Co (fcc, 300 K) | measured | unit cell a = 3.54 Å
Co2As (P-62m, Fe2P type) | measured | unit cell a = 6.07 Å, c = 3.56 Å
DyCo4B4 (P42/nmc, 298 K) | measured | unit cell a = 5.03 Å, c = 7.01 Å
UB2 (hexagonal, B-rich) | measured | unit cell a = 3.13 Å, c = 3.99 Å
NbC (fcc) | measured | unit cell a = 4.46 Å
Li0.5Mn0.2Al2.3O4 (spinel) | measured | unit cell a = 7.97 Å
BiI3 (R-3, BiI3 type) | measured | unit cell a = 7.5 Å
Al2Si4O10(OH)2 (pyrophyllite, triclinic) | measured | unit cell a = 5.16 Å, b = 8.96 Å, c = 9.35 Å